Values from experiment

By experiment, one obtains for AgBr (for Ag) an interstitial migration energy of 11 kJ/mol.